Measured properties

composition	static permittivity (measured)
Pb0.45Sr0.55Ti0.7Zr0.3O3 (film, perovskite, at 10 kHz, maximum over DC bias sweep, annealed at 650 C, 298 K)	440
Ba2NaNb5O15 (orthorhombic, at 1.6 kHz, along c, 298 K)	43
MoO3 (average over directions, 300 K)	20
Ag2S (300 K)	10
BaTiO3 (ceramic, poled, perpendicular to poling axis, constant strain (clamped))	1115
Na2MoO4 (ceramic, microwave, 13.394 GHz)	4.1
SiO2 (amorphous, film, at 1 MHz, thermal oxide, open-tube steam)	3.9
S (rhombic, at 1 kHz, along [001], 298 K)	4.4
Ba0.75Ca0.25TiO3 (ceramic, at 1 kHz, sintered at 1450 C, 1.5% porosity, 298 K)	660.6
Ca0.65La0.2499Nd0.1001Ti0.65Al0.35O3 (ceramic, microwave frequency, sintered at 1400 C)	43
Ba1.7Sm4.2Ti9O26 (ceramic, microwave frequency)	69.4
TiO2 (P42/mnm, rutile, weighted mean over directions)	114
NaBr (low temperature)	5.78
CsBr (Pm-3m, CsCl structure, 200 K)	6.57
La(Mg0.5Sn0.5)O3 (ceramic, microwave frequency)	20.1
Bi0.51La0.09Pb0.4Fe0.6Ti0.4O3 (ceramic, at 1 kHz, tape cast, 298 K)	525
TiO2 (P42/mnm, ceramic, rutile, fully dense sintered, at 1 MHz)	85
KCl (at 1 MHz to 10 GHz, 293 K)	4.8
SiO2 (amorphous, at 1 MHz)	3.6
ZnAl2O4 (Fd-3m, ceramic, spinel, microwave frequency, sintered at 1450 C)	8.5
BaTiO3 (constant stress, [111]-poled, engineered domains, domain size 100 um, along [111])	1984
BaTiO3 (ceramic, free (unclamped), poled piezoelectric)	1700
Li2MgTi0.7(Mg0.3333Nb0.6667)0.3O4 (ceramic, microwave frequency, sintered at 1400 C)	16.19
CdS (unclamped, hexagonal 6mm, in the basal plane)	9.35